CuBr | experimental | electron mass 0.25 m_e
AlSb (lightly doped, 300 K) | experimental | electron mass 0.3 m_e
InP (F-43m, zincblende, polaron mass, 143 K) | experimental | electron mass 0.084 m_e
SiC (F-43m, 3C, longitudinal) | experimental | electron mass 0.65 m_e